Laboratory data

According to lab measurements, K0.9Na0.1Mg1.4Fe0.9Al4.4Si10.3O30 (osumilite, against Fe metal; channel Fe2+, for Fe, 298 K) has an isomer shift of 1.14 mm/s.
In the laboratory, FeS2 (Pnnm, marcasite, relative to metallic iron, for Fe, 81 K) shows an isomer shift of 0.37 mm/s.
According to lab measurements, CsI (129I, relative to ZnTe source, for I) has an isomer shift of -0.37 mm/s.
In the laboratory, Fe3(PO4)2(H2O)4 (ludlamite, Fe2+ at M2 site, relative to room-temperature alpha-Fe, for Fe) shows an isomer shift of 1.23 mm/s.
According to lab measurements, Fe0.89S (pyrrhotite, centre shift vs Fe, octahedral Fe2+, 41% component, for Fe, 285 K) has an isomer shift of 0.69 mm/s.
In the laboratory, SrFe2Cr10O19 (4f1 site, relative to Rh, paramagnetic, for Fe, 295 K) shows an isomer shift of 0.23 mm/s.
In the laboratory, Cs2TeCl6 (relative to 125I(Cu) source, for Te, 78 to 80 K) shows an isomer shift of 1.94 mm/s.
According to lab measurements, CsAuI3 (I4/mmm, distorted perovskite, Au(I) site, relative to metallic gold, for Au) has an isomer shift of 1.19 mm/s.
According to lab measurements, FeBr3 (relative to iron metal at room temperature, for Fe, 77 K) has an isomer shift of 0.55 mm/s.
In the laboratory, AlFeF5(H2O)7 (Fe2+ in Fe(OH2)6 octahedra, relative to metallic iron at RT, for Fe, 80 K) shows an isomer shift of 1.38 mm/s.
According to lab measurements, Fe2TiO5 (powder, pseudobrookite, orthorhombic, against iron metal, 8f site, prepared at 800 °C for 120 h, for Fe, 298 K) has an isomer shift of 0.39 mm/s.
In the laboratory, Cu5FeS4 (bornite, relative to metallic iron, for Fe, 300 K) shows an isomer shift of 0.39 mm/s.
According to lab measurements, Sn(NCS)2 (against alpha-Sn, for Sn, 80 K) has an isomer shift of 1.42 mm/s.
In the laboratory, Fe2O3 (γ, octahedral site, relative to sodium nitroprusside, for Fe, 300 K) shows an isomer shift of 0.67 mm/s.
In the laboratory, NpO2 (237Np, against Th(Am) source, for Np, 77 K) shows an isomer shift of 3.5 mm/s.
According to lab measurements, Fe0.93O (wüstite, relative to alpha-Fe; component with 0.46 mm/s splitting, for Fe, 298 K) has an isomer shift of 0.91 mm/s.